Reported measurements

NaAuF4 (I4/mcm, powder, KBrF4 type, X-ray density) was studied experimentally, and its density equals 5.9 g/cm³.